composition & method & density [g/cm³] \\
\hline
As2O3 (claudetite, 298 K) & experiment & 4.15 \\
Gd3Ga5O12 (Ia-3d, garnet) & experiment & 7.087 \\
CuSO4(H2O)5 (chalcanthite, given as specific gravity) & experiment & 2.286 \\
CeO2 (Fm-3m, fluorite, 299 K) & experiment & 7.216 \\